Values from experiment

ZrO2 (monoclinic, 298 K) by measurement -> density 5.89 g/cm³
MgCl2(H2O)6 (C2/m, calculated from lattice constants) by measurement -> density 1.585 g/cm³
Pb4Sb6S13 (triclinic, synthetic, hydrothermal) by measurement -> density 5.7 g/cm³
ZnSeO4(H2O)5 (triclinic) by measurement -> density 2.59 g/cm³